Values from experiment

Measurements on SiO2 (amorphous, fused silica glass, 600 K) yield a thermal conductivity of 1.75 W/(m K).